formula	quadrupole splitting (experimental) [mm/s]
Fe2O3 (hematite, quadrupole shift 2ε in antiferromagnetic state below Morin transition, approximate, for Fe)	0.38
FeZr2 (for Fe)	0.88
DyCrO3 (Fe probe in DyCrO3, for Fe, 296 K)	0.21
Al2Si2O5(OH)4 (kaolinite, Fe3+ impurity substituting for Al, for Fe, 298 K)	0.52
TeBr4 (for Te, 80 K)	3.8
Sr0.7Nd0.3Fe11.7Co0.3O19 (P63/mmc, powder, magnetoplumbite, 2a site, for Fe, 298 K)	0.03
YBa2(Cu0.95Fe0.05)3O7 (powder, doublet A; similar for all Fe and oxygen contents, oxygen content nominal, for Fe)	1.9
NH4TeF5 (for Te, 80 K)	6.2
Ca0.4Fe1.6Si2O6 (pyroxene, Fe2+ at M1, 1Fe2Ca neighbours, synthetic, for Fe, 298 K)	2.1
PbSnF4 (α, for Sn, 298 K)	1.6
Sr2Fe0.9Sc0.1ReO6 (Immm, powder, minor doublet, 13% of spectrum, for Fe, 298 K)	0.75
Zn0.97Fe0.03O (P63mc, powder, zincite, as-milled, nominal composition, for Fe, 298 K)	0.66
FeS2 (Pa-3, pyrite, for Fe, 77 K)	0.61
Zr0.55Cu0.375Fe0.075 (amorphous, for Fe)	0.54
Eu2FeNbO7 (powder, distorted pyrochlore, inner doublet, one of three Fe sites, for Fe, 298 K)	0.94
AlFeF5(H2O)2 (for Fe, 293 K)	2.4
Gd2O3 (C-type, 24d site, approximate, for Gd)	6
Tb1.156Fe4B4 (for Fe, 300 K)	0.53
Fe2O3 (hematite, magnetically split sextet, printed negative, for Fe, 300 K)	0.22
FeAs2 (Pnnm, löllingite, for Fe)	1.7
FeGe (C2/m, monoclinic (CoGe type), 2c site, for Fe, 20 K)	0.05
FeS2 (Pa-3, pyrite, natural sample, for Fe, 298 K)	0.61
BaFe10.5Mn1.5O19 (powder, hexaferrite, 2a site, magnetic sextet, for Fe, 300 K)	0.16
FeS2 (Pa-3, powder, pyrite, mineral in coal, gamma-irradiated 1800 Gy, for Fe, 90 K)	0.62